Measured properties

composition & method & band gap [eV] \\
\hline
Cu2ZnSiS4 (orthorhombic, wurtzite-derived) & experiment & 2.94 \\
TiO2 (film, ion-beam sputtered) & experiment & 3.3 \\
Bi2Te3 (R-3m, indirect, approximate) & experiment & 0.15 \\
LiNbO3 & experiment & 3.5 \\
CuInSe2 (chalcopyrite, direct, approximate) & experiment & 1.04 \\
Ga0.52In0.48P (film, partially CuPt-ordered epilayer on GaAs(001), 10° offcut to [111]A, photoluminescence excitation, 5 K) & experiment & 2.01 \\
EuO & experiment & 1.12 \\
AgTlS2 & experiment & 1.1 \\
ReSi1.75 (monoclinic, indirect) & experiment & 0.15 \\
Si3N4 (amorphous, 298 K) & experiment & 5.0 \\
TlBr (Pm-3m, CsCl type) & experiment & 2.68 \\
AgI (298 K) & experiment & 2.7 \\
CoAs2 (approximate, thermal gap, resistivity vs temperature, 450 to 650 K) & experiment & 0.35 \\
Cs3Sb2I9 & experiment & 1.89 \\
Li3Sb (P63/mmc, α, Na3As type, thermal gap, approximate) & experiment & 1.0 \\
Ga0.5In0.5P (film, highest value, grown at 750 C and V/III 60, photoluminescence) & experiment & 1.91 \\